composition, source, Curie temperature [K]
Li0.35Ni0.3Fe2.35O4 (polycrystal), measured, 830
CrO2, measured, 392
"ErRh4B4 (heat capacity maximum on cooling, first-order reentrant superconducting-ferromagnetic transition)", measured, 0.715
"Tb (polycrystal, helical to ferromagnetic, at 50 Oe)", measured, 220.8
"YCo12B6 (R-3m, SrNi12B6 type)", measured, 163
Cs2CuF4 (K2NiF4 type), measured, 6.05
Mn4N, measured, 738
Fe2TiAl, measured, 123
"Fe5Sn3 (P63/mmc, B8_2)", measured, 583
La0.47Gd0.2Sr0.33MnO3, measured, 285.9
"SrCoO3 (film, perovskite, epitaxial on (001) SrTiO3, electrochemically oxidised, delta ~0.5 in SrCoO2.5+delta)", measured, 275
"CuCr1.4Ti0.6S4 (Fd-3m, spinel)", measured, 210
Yb0.89Fe4Sb12 (filled skutterudite), measured, 18
Er0.8Y0.2Al2, measured, 13
SrFe12O19, measured, 749
Pr0.5Sr0.5CoO3 (rhombohedral perovskite), measured, 230
"EuLiH3 (Pm-3m, cubic perovskite)", measured, 37
"Cu2MnAl (Fm-3m, L2_1)", measured, 603
Pd0.99Fe0.01 (polycrystal), measured, 40
La0.8Ca0.2MnO3, measured, 223
"CoPt (P4/mmm, CuAuI type, atomically ordered)", measured, 750
Ba2Zn2Fe12O22 (Y-type hexaferrite), measured, 392
"MnSe2 (P-3m1, monolayer)", measured, 300
La0.5Ca0.5MnO3 (ferromagnetic only above the Néel temperature), measured, 225
"MnAs (P63/mmc, NiAs type (B8_1), first-order transition, on heating)", measured, 317
"Y2.5La0.5Fe5O12 (Ia-3d, garnet)", measured, 550
"Er (polycrystal, first-order transition to ferromagnetic cone)", measured, 19
GdRh2, measured, 72
Fe0.028Pd0.972 (hydrogen-free), measured, 95
TbAl1.92Ni0.08, measured, 118
"TbB2 (P6/mmm, polycrystal, AlB2 type, magnetic ordering temperature, possibly not simple ferromagnetic)", measured, 151
Nd2FeB3, measured, 64